Measured properties

In the laboratory, Al0.0927Ga0.9073N (P63mc, film, wurtzite, from near-band-edge emission peak, n-type unintentionally doped, on sapphire, micro-photoluminescence, 298 K) shows a band gap of 3.65 eV.